Laboratory data

In the laboratory, LiH (298 K) shows a heat capacity of 6.689 cal/(mol K).
According to lab measurements, LiTaO3 (approximate value, 298 K) has a heat capacity of 24 cal/(mol K).
According to lab measurements, Be (298 K) has a heat capacity of 3.9 cal/(mol K).
In the laboratory, Sr2TiO4 (298 K) shows a heat capacity of 34.34 cal/(mol K).
According to lab measurements, Er2(SO4)3 (mean over 273-373 K, 273 to 373 K) has a heat capacity of 64.8 cal/(mol K).
In the laboratory, BaI2 (298.15 K) shows a heat capacity of 18.52 cal/(mol K).
According to lab measurements, Bi0.4La0.1Ca0.5MnO3 (orthorhombic, 300 to 390 K) has a heat capacity of 27 cal/(mol K).
According to lab measurements, MnCO3 (natural, 298 K) has a heat capacity of 19.48 cal/(mol K).
In the laboratory, CrCl3 (298 K) shows a heat capacity of 21.5 cal/(mol K).
In the laboratory, Ru (close-packed hexagonal) shows a heat capacity of 5.8 cal/(mol K).
According to lab measurements, Ni3S2 (293 K) has a heat capacity of 28.12 cal/(mol K).
In the laboratory, Na2CO3 (constant value given for the range, 288 to 371 K) shows a heat capacity of 28.9 cal/(mol K).